[measured] KBr (at 10000 nm, cubic, 298 K): refractive index = 1.5264
[measured] Zn3(PO4)2(H2O)4 (at 589 nm, triclinic, middle principal value): refractive index = 1.625
[measured] SiO2 (at 687 nm, quartz, along c): refractive index = 1.55
[measured] TiO2 (P42/mnm, at 589 nm, rutile, average over natural samples, in the basal plane): refractive index = 2.611